Reported measurements

## Si (highest experimental value, Hall, 300 K)
Measured results
electron mobility: 1900 cm²/(V s)

## InSb (9e+16 carriers per cm³, n-type, 300 K)
Measured results
electron mobility: 80000 cm²/(V s)